formula	elastic constant C44 (measured) [GPa]
MgAl7O11.5 (Fd-3m, spinel, 298 K)	156
CuZn	82.4
CaO (300 K)	80.03
KI (295 K)	3.7
Zr (P63/mmc, α, 73 K)	35.8
TmTe (300 K)	18.6
CaF2	36.24
InSb (cubic)	31.1